Values from experiment

formula	refractive index (lab-measured)
TlBr (at 438 nm)	2.652
AgBr (at 580 nm)	2.28
WO3 (film, approximate)	2.4
CaZn2(PO4)2(H2O)2 (at 589 nm, least principal value)	1.587
KBr (at 589 nm, fcc)	1.5594
Tl3AsSe3 (at 9917 nm, along c, 300 K)	3.155
LiTaO3 (at 600 nm, in the basal plane)	2.176
UO4(H2O)4 (at 589 nm, studtite, greatest principal value)	1.68